Measured properties

WO3 (powder, absorption edge at 450 nm, UV-visible diffuse reflectance) by measurement -> optical gap 2.8 eV
SbSeBr (light polarised E parallel to c, along c) by measurement -> optical gap 1.88 eV
Fe2O3 (R-3c, film, hematite, pyrolysis film, IPCE photocurrent spectroscopy) by measurement -> optical gap 2.0 eV
Cu2O (film, 1 wt% Fe-doped, SILAR-grown) by measurement -> optical gap 2.1 eV
TiO2 (amorphous, film, direct Tauc plot, as-deposited at 400 °C on glass, Tauc plot) by measurement -> optical gap 3.27 eV
Cu2O (film, epitaxial on MgO (110), optical absorption) by measurement -> optical gap 2.38 eV
Si0.886H0.114 (film, E04 (energy where absorption is 10^4 cm-1), hydrogenated microcrystalline film, grains about 6 nm, optical transmission, 298 K) by measurement -> optical gap 1.99 eV
CeOs4As12 (Im-3, filled skutterudite, optical) by measurement -> optical gap 0.05 eV
GaAs (direct, degenerate p-type, optical absorption edge, 298 K) by measurement -> optical gap 1.39 eV
Bi4Ti3O12 (powder, nanosheet powder) by measurement -> optical gap 2.91 eV
SnO (amorphous, film, direct allowed Tauc fit, sol-gel spin coated at 1500 rpm, Burstein-Moss widened, Tauc plot) by measurement -> optical gap 2.97 eV
SnO2 (P42/mnm, film, rutile, Y-doped, hydrothermal nanosheet film, UV-vis absorption) by measurement -> optical gap 3.7 eV
Zn0.88Mg0.05Be0.03Ga0.04O (film, Ga-doped conducting film, sputtered at room temperature) by measurement -> optical gap 3.75 eV
CdTe (film, electrodeposited on (Cd-Zn)S, CdCl2 heat-treated, approximate, absorption) by measurement -> optical gap 1.5 eV
LaGdCuO4 (charge-transfer exciton absorption peak energy, reflectivity, in the basal plane, 290 K) by measurement -> optical gap 1.8 eV
GeS (amorphous, photon energy where absorption coefficient is 100 cm-1, 298 K) by measurement -> optical gap 1.41 eV
SiC (R3m, 15R, indirect exciton absorption edge, optical absorption, 6 K) by measurement -> optical gap 2.99 eV
ZnO (P63mc, film, wurtzite, sol-gel, solution 2, preheated 300 C, annealed 800 C, optical transmittance) by measurement -> optical gap 3.28 eV
FeSi2 (indirect) by measurement -> optical gap 0.78 eV
CuCrO2 (film, delafossite, Mg and N co-doped) by measurement -> optical gap 3.52 eV
(In0.2Ga0.8)2O3 (film, ε, direct gap assumed, mist-CVD film) by measurement -> optical gap 4.5 eV
CuSbS2 (film, chalcostibite, direct, polycrystalline film, optical transmittance) by measurement -> optical gap 1.53 eV
GaAs (edge taken at absorption coefficient 10 cm-1, optical absorption edge, 300 K) by measurement -> optical gap 1.35 eV
Al0.0909Ga0.9091N (P63mc, film, wurtzite, n-type unintentionally doped, on sapphire, UV-VIS transmission, 298 K) by measurement -> optical gap 3.7 eV